composition & method & refractive index \\
\hline
Ag (at 160 nm, 298 K) & experiment & 0.94 \\
Cu (film, at 200 nm, evaporated copper) & experiment & 0.94 \\
Co3(AsO4)2(H2O)8 (at 589 nm, least principal value) & experiment & 1.626 \\
CdTe (F-43m, zincblende, quoted for 1-30 um, 298 K) & experiment & 2.6 \\
Ca(H2PO4)2(H2O) (at 589 nm, triclinic, middle principal value) & experiment & 1.515 \\
CaTiSiO5 (at 589 nm, titanite, natural gem, Brazil, least principal value) & experiment & 1.911 \\
YF3 (film, at 300 nm, polycrystalline film, average index) & experiment & 1.593 \\
SiO2 (amorphous, at 589 nm, silica glass, 293 K) & experiment & 1.458 \\